Reported measurements

## Mg (hcp, average of the two near-neighbour distances, for Mg-Mg, 298 K)
Measured results
bond length: 3.2 Å

## CsI3 (shortest contact, for Cs-I, 113 K)
Measured results
bond length: 3.7 Å

## K2BaCo(NO2)6 (Fmmm, β, shortest bond of Jahn-Teller elongated octahedron, for Co-N, 140 K)
Measured results
bond length: 1.9 Å

## CaFeSi2O6 (hedenbergite (clinopyroxene), mean of 4 bonds, T site, for Si-O)
Measured results
bond length: 1.6 Å

## MgO (average distance, for Mg-O)
Measured results
bond length: 2.1 Å

## Fe75P25 (amorphous, mean pair distance in metallic glass, for P-Fe)
Measured results
bond length: 2.4 Å

## BaFe2O4 (Cmc21, orthorhombic, for Ba-O)
Measured results
bond length: 2.7 Å

## Kr (Fm-3m, fcc, low temperature, for Kr-Kr)
Measured results
bond length: 4 Å

## CdAs2 (I4122, for As-As)
Measured results
bond length: 2.4 Å

## MgTe (for Mg-Te)
Measured results
bond length: 2.8 Å

## Pb0.45Ca0.55Fe0.5Nb0.5O3 (ceramic, perovskite, mean over mixed Fe/Nb B site, for B-O)
Measured results
bond length: 2 Å

## Cs3Mo2Cl9 (terminal halogen, for Mo-Cl)
Measured results
bond length: 2.4 Å

## ScPO4 (pretulite, for P-O)
Measured results
bond length: 1.5 Å

## BN (B12, for B-N)
Measured results
bond length: 1.4 Å

## BaMnF4 (Cmc21, shortest, for Ba-F)
Measured results
bond length: 2.6 Å

## URhGe (for U-U)
Measured results
bond length: 3.5 Å

## ScH2 (Fm-3m, CaF2 type, for Sc-H)
Measured results
bond length: 2.1 Å

## K2MoOCl5 (Pnma, for Mo-O)
Measured results
bond length: 1.6 Å

## ThOS (P4/nmm, PbFCl type, for Th-O)
Measured results
bond length: 2.4 Å

## MgSe (Fm-3m, rock-salt, for Mg-Se)
Measured results
bond length: 2.7 Å

## CrBr3 (R32, for Cr-Br)
Measured results
bond length: 2.6 Å

## Th0.21Pd0.79 (Pm-3m, powder, L1_2 (Cu3Au type), for Th-Pd)
Measured results
bond length: 2.9 Å

## KZnF3 (cubic perovskite, for Zn-F)
Measured results
bond length: 2 Å

## Al2SiO5 (sillimanite, mean Si-O distance in the silicate tetrahedra, for Si-O)
Measured results
bond length: 1.6 Å